Values from experiment

TiO2 (I41/amd, film, anatase, Mn-doped, Mn/Ti 10 at.%, Tauc plot) by measurement -> optical gap 3.4 eV
Mg2YVO6 (double perovskite) by measurement -> optical gap 2.9 eV
Sn3O4 (powder, direct-gap Tauc plot, micron-size flowers of nanosheets, UV-Vis Tauc plot) by measurement -> optical gap 2.6 eV
TiO2 (P42/mnm, film, rutile, direct Tauc plot, 1.4 um chemical bath film, 40 h deposition, Tauc plot) by measurement -> optical gap 3.1 eV
PbS (direct transitions, extrapolated absorption edge, optical absorption, 300 K) by measurement -> optical gap 0.4 eV
TiO2 (film, 0.01% Fe-doped, indirect-type Tauc plot, UV-Vis Tauc plot) by measurement -> optical gap 2.9 eV
Si (amorphous, film, hydrogenated a-Si:H, deposited at 120 C) by measurement -> optical gap 1.9 eV
TiO2 (film, N-S co-doped sol-gel, iron-oxide contaminated, on chemically cleaned stainless steel, diffuse reflectance) by measurement -> optical gap 3.1 eV
ZnS (P63mc, wurtzite, optical absorption edge, along c) by measurement -> optical gap 3.7 eV
Sb2O3 (orthorhombic) by measurement -> optical gap 3.3 eV
CdTe (film, cubic, direct, 220 nm evaporated film, transmittance and reflectance) by measurement -> optical gap 1.6 eV
CsTlCl3 (perovskite, approximate) by measurement -> optical gap 2.5 eV
NiMoO4 (powder, UV-Vis diffuse reflectance) by measurement -> optical gap 2.8 eV
In2O3 (film, 1.9e+19 carriers per cm³, Sn-doped, 10 wt% SnO2 target, deposited at room temperature) by measurement -> optical gap 3.5 eV
Si (amorphous, film, hydrogenated a-Si:H, PECVD from silane at 400 °C, Tauc plot) by measurement -> optical gap 1.8 eV
SiC (P63mc, 6H, indirect exciton energy gap, below the band gap by the exciton binding energy; low temperature, optical absorption) by measurement -> optical gap 3.0 eV
Cr2O3 by measurement -> optical gap 3.3 eV
NiO (film, 20 nm thick, DC sputtered at 7.4% O2, unannealed, UV-Vis-NIR spectrophotometry, 298 K) by measurement -> optical gap 4.1 eV
CuInTe2 (direct, p-type, optical absorption, 298 K) by measurement -> optical gap 0.9 eV
InGaZnO4 (amorphous, film, nominal target composition, film Zn content differs, Tauc plot, 298 K) by measurement -> optical gap 3.0 eV
ScN (film, n-type, heavily doped, approximate, Burstein shift not corrected, optical absorption edge, 300 K) by measurement -> optical gap 2.1 eV
ZnO (film, Al-doped, sputtered 10 min, Tauc plot) by measurement -> optical gap 3.3 eV
As2Se2Te (amorphous, glass; edge at 15% transmission, 0.178 cm thick (absorption about 8 cm-1), optical transmission, 298 K) by measurement -> optical gap 1.0 eV
La2O3 (film, annealed, spectroscopic ellipsometry) by measurement -> optical gap 5.2 eV
CaV2O4 (polycrystal, calcium ferrite type, onset of interband excitation, spectra at 8 K and 300 K, optical conductivity) by measurement -> optical gap 0.1 eV
CuCrO2 (film, delafossite, N-doped) by measurement -> optical gap 3.2 eV
NiO (direct, approximate) by measurement -> optical gap 3.8 eV
K0.46Bi0.46Ba0.08TiO3 (ceramic, direct, UV-visible) by measurement -> optical gap 3.0 eV
LiNbO3 (film, direct transitions, sputtered film after thermal annealing, optical absorption) by measurement -> optical gap 4.4 eV
Cd2GeO4 (amorphous) by measurement -> optical gap 3.4 eV
HfS3 (P21/m, ZrSe3 type, diffuse reflectance spectroscopy) by measurement -> optical gap 1.9 eV
ZnO (film, undoped, direct, Tauc plot) by measurement -> optical gap 3.3 eV